Reported measurements

By experiment, one obtains for CaP2O6 (at 589 nm, greatest principal value) a refractive index of 1.596.